Laboratory data

Researchers measured Li4HgSn2Se7 (monoclinic, 153 K) and found that its density is 4.8 g/cm³.

When Ca2SiO4 (α) is measured, the density is 3 g/cm³.